- AgBr (bromyrite): density (experimental) 6.5 g/cm³
- TiO2 (Pbca, brookite, given as relative density): density (experimental) 4.17 g/cm³
- Pb3Mn(AsO3)2(AsO2OH) (Pc, trigonite): density (experimental) 6.1 g/cm³
- KrF2 (solid, tetragonal, calculated from lattice constants): density (experimental) 3.24 g/cm³
- Cs3Bi (β, cubic): density (experimental) 4.92 g/cm³
- Pu (I4/mmm, δ', body-centered tetragonal, high-temperature phase): density (experimental) 16 g/cm³
- C (graphite (α, hexagonal), 293.2 K): density (experimental) 2.26 g/cm³
- HgSe (F-43m, sphalerite, 298 K): density (experimental) 8.239 g/cm³
- UB2 (298 K): density (experimental) 12.7 g/cm³
- K0.54Sn4.92Bi2.54Se9 (orthorhombic, calculated from X-ray cell): density (experimental) 6.428 g/cm³
- Na5AgGe2S7 (monoclinic, calculated from X-ray cell): density (experimental) 2.912 g/cm³
- Ag5SbS4 (stephanite, specific gravity): density (experimental) 6.25 g/cm³
- MnB2 (hexagonal, theoretical density): density (experimental) 5.34 g/cm³
- Zr2Si (tetragonal, theoretical density): density (experimental) 5.99 g/cm³
- NaAlSi3O8 (albite, specific gravity): density (experimental) 2.61 g/cm³
- Pb2P2S6 (monoclinic): density (experimental) 4.78 g/cm³
- BaB2O4 (beta, 298 K): density (experimental) 3.85 g/cm³
- Fe0.255Co0.246Ni0.496Mn0.003: density (experimental) 8.57 g/cm³
- Pb0.71Sn0.29Te (Fm-3m, NaCl structure): density (experimental) 7.77 g/cm³
- Mn (α, A12, 293 K): density (experimental) 7.43 g/cm³
- KCl0.402Br0.598 (298 K): density (experimental) 2.473 g/cm³
- SiO2 (amorphous, annealed 1300 C 1 h then 1000 C 70 h): density (experimental) 2.201 g/cm³
- FeS2 (Pnnm, marcasite, from specific gravity): density (experimental) 4.92 g/cm³
- K (Im-3m, bcc, 291 K): density (experimental) 0.856 g/cm³
- AlF3(H2O)3.5 (298 K): density (experimental) 1.914 g/cm³
- Mg3Bi2 (hexagonal): density (experimental) 5.94 g/cm³
- Hf3Ni2Si3 (Cmcm, orthorhombic, X-ray density): density (experimental) 9.97 g/cm³
- AuCN (P6mm, hexagonal): density (experimental) 7.14 g/cm³
- Mg(OH)2: density (experimental) 2.36 g/cm³
- Cu (298 K): density (experimental) 8.92 g/cm³
- K2(UO2)6O4(OH)6(H2O)8 (compreignacite): density (experimental) 5.03 g/cm³
- KEuGeS4 (monoclinic, calculated from X-ray cell, 167 K): density (experimental) 3.671 g/cm³